Measurements on Li2SrSiS4 (tetragonal) yield a unit cell of a = 6.469 Å, c = 7.689 Å.
By experiment, one obtains for CeRhSi3 a unit cell of a = 4.237 Å, c = 9.785 Å.
Measurements on ZnP2 (tetragonal) yield a unit cell of a = 5.074 Å, c = 18.561 Å.
Measurements on Mn0.88Pd1.12 (P4/mmm, CuAuI type, face-centred tetragonal cell, 298 K) yield a unit cell of a = 4.06 Å, c = 3.61 Å.
By experiment, one obtains for CdO (Fm-3m, film, rock salt, sprayed on seed layer, from (200) peak) a unit cell of a = 4.634 Å.
By experiment, one obtains for LiMn2O4 (Fd-3m, powder, spinel) a unit cell of a = 8.247 Å.
By experiment, one obtains for CaCO3 (R-3c, powder, calcite, precipitated at 50 C, no additive) a unit cell of a = 4.996 Å, c = 17.086 Å.
By experiment, one obtains for Mg2TiO4 (Fd-3m, powder, qandilite, 673 K) a unit cell of a = 8.471 Å.
By experiment, one obtains for PbBi2Nb2O9 (Bi4Ti3O12-related layered perovskite, pseudo-tetragonal subcell) a unit cell of a = 3.88 Å, c = 25.5 Å.
Measurements on YBa2Cu2.82Fe0.15Al0.03O6.89 (ceramic, 123, tetragonal) yield a unit cell of a = 3.871 Å, c = 11.691 Å.
By experiment, one obtains for Mg2Ca7(BN2)6 (cubic) a unit cell of a = 7.151 Å.
By experiment, one obtains for Hg0.5Fe1.5SnS4 (Fd-3m, spinel) a unit cell of a = 10.56 Å.
Measurements on PuNi (CrB type) yield a unit cell of a = 3.59 Å, b = 10.21 Å, c = 4.22 Å.
By experiment, one obtains for K4Sn3Ge3S14 (monoclinic) a unit cell of a = 6.944 Å, b = 15.118 Å, c = 12.071 Å.
Measurements on Na2CrO4(H2O)10 yield a unit cell of a = 11.6 Å, b = 10.55 Å, c = 12.99 Å.
Measurements on Ni45Co5Mn40Sn10 (Fm-3m, L2_1 austenite) yield a unit cell of a = 5.986 Å.